Experiment gives NiO (Fm-3m, NaCl-type, 296 K) an elastic constant C12 of 125 GPa. Experiment gives NaAlSi2O6 (jadeite, 298 K) an elastic constant C12 of 94 GPa.